Reported measurements

Experiments find that BeO (α, 298 K) has a heat capacity of 6.1 cal/(mol K).

Experiment gives SiO2 (cristobalite, 298 K) a heat capacity of 11 cal/(mol K).

Experiments find that NaBr (298 K) has a heat capacity of 12 cal/(mol K).

Experiments find that P2O5 (293 K) has a heat capacity of 24 cal/(mol K).

Experiment gives Mo (bcc) a heat capacity of 5.7 cal/(mol K).

Experiment gives MoSi2 (293 K) a heat capacity of 15 cal/(mol K).

Experiment gives IrO2 (298 K) a heat capacity of 14 cal/(mol K).

Experiment gives Mn3Si (293 K) a heat capacity of 24 cal/(mol K).

Experiments find that K3PO4 (298 K) has a heat capacity of 39 cal/(mol K).